LaSb is a metal, with no band gap. USb2 has no band gap: it is a metal.